Laboratory data

Si (film, n-type LPCVD polysilicon, P dopant density 1e19 cm-3, resistivity about 300 mohm cm, 300 K) | lab-measured | Seebeck coefficient -525 μV/K
Pt (100 K) | lab-measured | Seebeck coefficient 4.1 μV/K
Cu2Te1.025 (p-type, 6.5-8.0e20 holes per cm3, 298 K) | lab-measured | Seebeck coefficient 40 μV/K
Ni3Al (polycrystal, annealed, residual resistivity 1.54 uohm cm, 300 K) | lab-measured | Seebeck coefficient 5 μV/K
CoP3 (Im-3, polycrystal, 2.7e+19 carriers per cm³, skutterudite, p-type, hot-pressed, 97.5% dense, 298 K) | lab-measured | Seebeck coefficient 30 μV/K
CeCu2.05Si2 (maximum of S(T), approximate temperature, 170 K) | lab-measured | Seebeck coefficient 25 μV/K
Si (film, 1e+19 carriers per cm³, n-type polysilicon, P-doped, density is donor concentration) | lab-measured | Seebeck coefficient -525 μV/K
Sb2Te3 (1e+20 carriers per cm³, p-type, in the basal plane, 300 K) | lab-measured | Seebeck coefficient 83 μV/K
Si (film, p-type LPCVD polysilicon, B dopant density 2e19 cm-3, resistivity about 20 mohm cm, 300 K) | lab-measured | Seebeck coefficient 315 μV/K
Cr5B3 | lab-measured | Seebeck coefficient -6.2 μV/K
Fe2VAl0.97Si0.03 (negative extremum versus temperature, 200 K) | lab-measured | Seebeck coefficient -230 μV/K
Cu2S (film, 2.6e+19 carriers per cm³, p-type, evaporated, 300 K) | lab-measured | Seebeck coefficient 60 μV/K
Ni0.7488Al0.2512 (polycrystal, nominal composition, 300 K) | lab-measured | Seebeck coefficient 5 μV/K
BiCuSeO (polycrystal, undoped, p-type, room-temperature carrier density 1e18 per cm3, 923 K) | lab-measured | Seebeck coefficient 425 μV/K
SrTiO3 (Pm-3m, 9e+19 carriers per cm³, cubic perovskite, undoped, approximate carrier density, 300 K) | lab-measured | Seebeck coefficient -380 μV/K
Bi2Te3 (film, 2.5e+21 carriers per cm³, n-type, sputtered columnar-structure film, 298 K) | lab-measured | Seebeck coefficient -46 μV/K
W (150 K) | lab-measured | Seebeck coefficient -2.5 μV/K
Cu3SnS4 (I-42m, film, 9.1e+20 carriers per cm³, tetragonal, p-type, 573 K) | lab-measured | Seebeck coefficient 98 μV/K
NaCo2O4 (anisotropic layered crystal, 298 K) | lab-measured | Seebeck coefficient 100 μV/K
TiC (298 K) | lab-measured | Seebeck coefficient -11 μV/K
CsAu (n-type, carriers 1e18 to 1e19 per cm3, excess Cs, 300 K) | lab-measured | Seebeck coefficient -23 μV/K
La4Sb3 (298 K) | lab-measured | Seebeck coefficient -5.2 μV/K
W (800 K) | lab-measured | Seebeck coefficient 16 μV/K
Cu0.99672Pt0.00328 (273 K) | lab-measured | Seebeck coefficient 0.2 μV/K